Experimental results

Researchers measured Bi0.84Sb0.16 (well-annealed alloy, 10 wt% Sb, provisional, 525 K) and found that its linear thermal expansion coefficient is 12 10⁻⁶/K.
Researchers measured As (trigonal, along c, 283 K) and found that its linear thermal expansion coefficient is 41 10⁻⁶/K.
When CsI (Pm-3m, CsCl structure, 800 K) is measured, the linear thermal expansion coefficient is 70 10⁻⁶/K.
Researchers measured Pd (1148 K) and found that its linear thermal expansion coefficient is 16 10⁻⁶/K.